BaMnFeF7 (BaMnFeF7 type) was studied experimentally, and its unit cell equals a = 5.53 Å, b = 10.98 Å, c = 9.18 Å.

BaNiF4 (BaZnF4 type) was studied experimentally, and its unit cell equals a = 4.15 Å, b = 14.46 Å, c = 5.8 Å.

TbZn3 (powder, YZn3 type) was studied experimentally, and its unit cell equals a = 6.69 Å, b = 4.41 Å, c = 10.1 Å.

As measured, Cr3Ge (Pm-3n, β-W type) is found to have a unit cell of a = 4.61 Å.

Cs2AgBi(NO2)6 was studied experimentally, and its unit cell equals a = 11.21 Å.

PbMoO4 (I41/a, tetragonal) was studied experimentally, and its unit cell equals a = 5.43 Å, c = 12.1 Å.

Pr0.69B6 (metal-deficient limit of homogeneity range) was studied experimentally, and its unit cell equals a = 4.14 Å.

MnO (Fm-3m, rocksalt, 298 K) was studied experimentally, and its unit cell equals a = 4.45 Å.

As measured, Fe2WO6 (tri-α-PbO2) is found to have a unit cell of a = 4.58 Å, b = 16.75 Å, c = 4.96 Å.

Gd3NiGe2 (La3NiGe2 type) was studied experimentally, and its unit cell equals a = 11.45 Å, b = 4.22 Å, c = 11.36 Å.

As measured, Mg5Hg3 (P63/mcm, D8_8) is found to have a unit cell of a = 8.26 Å, c = 5.93 Å.

Pd2Ge (Fe2P type) was studied experimentally, and its unit cell equals a = 6.67 Å, c = 3.39 Å.

As measured, Ga(PO3)3 (monoclinic) is found to have a unit cell of a = 8.29 Å, b = 15.2 Å, c = 6.19 Å.

As measured, EuB6 is found to have a unit cell of a = 4.18 Å.

As measured, Na2Mo6Se6 (P63/m) is found to have a unit cell of c = 4.48 Å.

Na (P63/mmc, α (hcp), below -233 °C) was studied experimentally, and its unit cell equals a = 3.77 Å, c = 6.15 Å.

As measured, CoZn13 (ζ) is found to have a unit cell of a = 13.31 Å, b = 7.54 Å, c = 4.99 Å.

As measured, Al2Ge2O7 is found to have a unit cell of a = 7.13 Å, b = 7.74 Å, c = 9.7 Å.

As measured, Al3CuEr (Al3CuHo type) is found to have a unit cell of a = 4.18 Å, b = 4.11 Å, c = 9.77 Å.

Ti0.76Ga0.24 (P63/mmc, α2, Mg3Cd type (D0_19)) was studied experimentally, and its unit cell equals a = 5.76 Å, c = 4.64 Å.

As measured, BiOBr (tetragonal) is found to have a unit cell of a = 3.93 Å, c = 8.12 Å.

NaYF4 (P63/m, hexagonal) was studied experimentally, and its unit cell equals a = 5.95 Å, c = 3.52 Å.

As measured, CePdSb (P63mc) is found to have a unit cell of c = 7.89 Å.

As measured, CaTiO3 (orthorhombic perovskite) is found to have a unit cell of a = 5.44 Å, b = 7.64 Å, c = 5.38 Å.